## Mg (P63/mmc, hcp, 923 K)
Measured results
density: 1.64 g/cm³